Reported measurements

Q: What core-level binding energy has been measured for Pb0.98Ga0.02Te (Ga 2p3/2, Ga+ component, for Ga)?
A: 1118.8 eV.

Task: give the experimental result for Hf(Si0.5As0.5)As (ZrSiS type, 3d5/2, for As).
Answer: core-level binding energy 40.8 eV

Task: give the experimental result for K2NaPdF6 (3d5/2, for Pd).
Answer: core-level binding energy 338.2 eV

Task: give the experimental result for LaB6 (1s, for B).
Answer: core-level binding energy 187.9 eV

Task: give the experimental result for RbF (3p3/2, for Rb).
Answer: core-level binding energy 238.9 eV

Q: What core-level binding energy has been measured for SiO2 (2p, for Si)?
A: 103.3 eV.

Task: give the experimental result for BaCO3 (powder, O 1s, for O, 300 K).
Answer: core-level binding energy 531.8 eV

Task: give the experimental result for Cu (2p3/2, bulk limit, for Cu).
Answer: core-level binding energy 932.7 eV

Task: give the experimental result for MoSe2 (powder, hexagonal, Se 3d5/2, C 1s reference 284.8 eV, for Se).
Answer: core-level binding energy 54.3 eV

Q: What core-level binding energy has been measured for MoO3 (O 1s, for O)?
A: 530.4 eV.

Q: What core-level binding energy has been measured for MoO3 (powder, α, orthorhombic, 1s, for O)?
A: 530.5 eV.

Task: give the experimental result for Yb2O3 (4f, ionization energy from vacuum level, lower-energy peak, for Yb).
Answer: core-level binding energy 13.6 eV

Q: What core-level binding energy has been measured for CdS (4d, relative to vacuum, charging corrected, for Cd)?
A: 16.8 eV.

Q: What core-level binding energy has been measured for KF (2s, for K)?
A: 378.7 eV.

Task: give the experimental result for Si ((001) face, 7.5e+14 carriers per cm³, 2p3/2, p-type, water-saturated 2x1 surface, includes surface band bending, for Si).
Answer: core-level binding energy 99.26 eV

Q: What core-level binding energy has been measured for Nb2O5 (3d5/2, for Nb)?
A: 207.6 eV.